Reported measurements

FeBO3 (R-3c, canted, weak ferromagnetic moment) by measurement -> magnetic order antiferromagnetic
(Lu0.8Ce0.2)2Fe17 by measurement -> magnetic order antiferromagnetic
GdMo6S8 by measurement -> magnetic order antiferromagnetic
HoCoSn (Pnma, TiNiSi type) by measurement -> magnetic order antiferromagnetic